Task: give the experimental result for Ag (at 589 nm, bulk sample).
Answer: extinction coefficient 3.64

Q: What extinction coefficient has been measured for Au (film, at 1000 nm, vacuum-deposited thin film)?
A: 6.044.

Q: What extinction coefficient has been measured for W (at 633 nm)?
A: 2.91.

Q: What extinction coefficient has been measured for Fe3AlC0.8 (at 545 nm)?
A: 2.36.

Task: give the experimental result for Zn (at 366 nm).
Answer: extinction coefficient 2.75

Q: What extinction coefficient has been measured for Zr (at 632.8 nm)?
A: 3.04.

Task: give the experimental result for Cu (film, at 1690 nm, evaporated).
Answer: extinction coefficient 9.96

Q: What extinction coefficient has been measured for V (at 2.43 nm, near absorption edge, low-absorption side)?
A: 0.00034.

Q: What extinction coefficient has been measured for NiSi (film, at 12398 nm, polycrystalline film)?
A: 35.835.

Q: What extinction coefficient has been measured for Na (at 435 nm)?
A: 1.84.

Q: What extinction coefficient has been measured for Ir (at 193.7 nm)?
A: 1.59.

Q: What extinction coefficient has been measured for Ni (at 1060 nm, 298 K)?
A: 5.26.

Q: What extinction coefficient has been measured for Ag (at 248 nm)?
A: 1.35.

Task: give the experimental result for Ti (at 633 nm).
Answer: extinction coefficient 3.72

Q: What extinction coefficient has been measured for Ca (at 404.6 nm, in vacuum)?
A: 1.56.

Task: give the experimental result for Au (at 20000 nm).
Answer: extinction coefficient 93